Laboratory data

Zr (bulk) was studied experimentally, and its resistivity equals 45 μΩ cm.
As measured, Ni0.207Co0.678Fe0.111Mn0.004 (composition converted from weight percent) is found to have a resistivity of 12.35 μΩ cm.
Al (wire, 293 K) was studied experimentally, and its resistivity equals 2.828 μΩ cm.
As measured, Al86Mn14 (icosahedral, rapidly quenched, 298 K) is found to have a resistivity of 110 μΩ cm.
As measured, Pd (973 K) is found to have a resistivity of 33 μΩ cm.
Ho (298 K) was studied experimentally, and its resistivity equals 81.7 μΩ cm.
As measured, Pt (273 K) is found to have a resistivity of 9.6 μΩ cm.
As measured, Al (printed as conductivity) is found to have a resistivity of 2.655 μΩ cm.